compound	diffusion prefactor D0 (lab-measured) [cm²/s]
Pd0.93Ni0.07 (for T)	0.0048
Nb3Al (interdiffusion, for Al, 1427 to 1773 K)	2.5
Pb0.95Sn0.05 (for Ag)	0.048
Cu0.52Zn0.48 (β, ordered, chemical interdiffusion coefficient, for Zn, 591 to 720 K)	1440
Na (for In, 293 to 363 K)	1.8
Pb0.93In0.07 (for Ag)	0.035
SiO2 (amorphous, vitreous, type I vitreous silica, for Na, 873 to 1273 K)	0.041
Ag0.748Au0.252 (for Ag, 929 to 1183 K)	0.064